Laboratory data

Researchers measured Ni2MnGa (Fm-3m, L2_1, extrapolated to 0 K, for Mn) and found that its ordered moment is 2.74 μB.

Researchers measured CeRu2Al10 (Cmcm, YbFe2Al10 type, for Ce) and found that its ordered moment is 0.34 μB.

When Cu2OCl2 (for Cu) is measured, the ordered moment is 0.66 μB.

Researchers measured CeS (Fm-3m, cubic, for Ce, 4.2 K) and found that its ordered moment is 0.57 μB.

When K0.8Fe1.6Se2 (approximate value, for Fe) is measured, the ordered moment is 3.31 μB.

When MnTe2 (Pa-3, pyrite, for Mn) is measured, the ordered moment is 5 μB.

Researchers measured Sr2Fe0.9V0.1MoO6 (I4/m, powder, tetragonal double perovskite, Fe site with antisite Mo, moments along [110], Mo-site moment fixed at zero, for Fe, 300 K) and found that its ordered moment is 0.5 μB.

When Mn (I-43m, α-Mn, fourth of four inequivalent moments, for Mn) is measured, the ordered moment is 0.25 μB.

When CeCu2Ge2 (I4/mmm, ThCr2Si2 type, for Ce, 1.5 K) is measured, the ordered moment is 0.74 μB.

Researchers measured HoCoO3 (Pnma, for Ho, 1.5 K) and found that its ordered moment is 7 μB.

When La2CuO4 (powder, orthorhombic, heat-treated 950 C, TN 250 K, for Cu) is measured, the ordered moment is 0.4 μB.

When Mn (I-43m, α-Mn, third of four inequivalent moments, for Mn) is measured, the ordered moment is 0.6 μB.

Researchers measured NpAl2 (Fd-3m, cubic Laves phase (MgCu2 type), for Np) and found that its ordered moment is 1.5 μB.

Researchers measured NdMn2Ge1.6Si0.4 (powder, total moment, conical ferromagnetic state, for Mn, 6 K) and found that its ordered moment is 3.7 μB.

When MnHg (powder, for Mn) is measured, the ordered moment is 3.7 μB.

When UPt3 (hexagonal, very weak moment, in basal plane, for U) is measured, the ordered moment is 0.02 μB.

Researchers measured Mn0.56Zn0.44 (β1, CsCl type, canted, total Mn moment, for Mn) and found that its ordered moment is 2.7 μB.

Researchers measured ErNiGe (Pnma, TiNiSi type, for Er) and found that its ordered moment is 9.05 μB.

Researchers measured U(Pt0.95Pd0.05)3 (hexagonal, approximate value, for U, along b) and found that its ordered moment is 0.6 μB.

When Ce2Fe14BH3.7 (P42/mnm, 4e site, for Fe, 30 K) is measured, the ordered moment is 1.8 μB.

Researchers measured ErVO3 (Pnma, for V, 4.2 K) and found that its ordered moment is 1.2 μB.

When DyCo2B2C (for Dy, along [110], 1.3 K) is measured, the ordered moment is 5.2 μB.

When Sr2CuO2Cl2 (extrapolated to 0 K, averaged over sample volume, for Cu) is measured, the ordered moment is 0.34 μB.

When Y2Fe14B (16k2 site, for Fe, 4.2 K) is measured, the ordered moment is 2.25 μB.

Researchers measured U0.95Th0.05Pt3 (approximate, for U) and found that its ordered moment is 0.6 μB.

When YFe10.2Si1.8 (I4/mmm, powder, ThMn12 type, 8i site, for Fe, along c, 298 K) is measured, the ordered moment is 1.53 μB.

When Fe5Si3 (P63/mcm, Mn5Si3 type, one of two inequivalent Fe sites, for Fe) is measured, the ordered moment is 1.05 μB.

Researchers measured TbMn2O5 (Mn4+ site, helical order, for Mn, 1.5 K) and found that its ordered moment is 2.95 μB.

When NiS2 (total from M1 and M2 components, presumed independent, for Ni, 4.2 K) is measured, the ordered moment is 1.17 μB.

Researchers measured KCuF3 (I4/mcm, tetragonal D4h^18, for Cu, 4.2 K) and found that its ordered moment is 0.54 μB.

When Nd3Co11B4 (P6/mmm, 2c site, for Co, 2 K) is measured, the ordered moment is 1.7 μB.

When KMnCl3 (Pnma, β, spiral magnetic structure, for Mn) is measured, the ordered moment is 3.78 μB.